composition, source, zone-centre TO phonon [cm⁻¹]
ZnS0.072Se0.928 (higher-frequency of two TO modes), lab-measured, 296.5
BaF2 (fluorite), lab-measured, 184